Reported measurements

Measurements on NaCl (single-vacancy contribution, for Na, 943 to 1043 K) yield an activation energy of diffusion of 2.1 eV.